{"formula": "Ca1.9Sr0.1RuO4 (B-centred magnetic structure of La2NiO4 type)", "source": "measured", "magnetic order": "antiferromagnetic"}
{"formula": "EuTi0.9Cr0.1O3", "source": "measured", "magnetic order": "ferromagnetic"}
{"formula": "YBaCo4O7 (Pna21, orthorhombic Pbn2_1)", "source": "measured", "magnetic order": "antiferromagnetic"}
{"formula": "YCo4B (2 K)", "source": "measured", "magnetic order": "ferromagnetic"}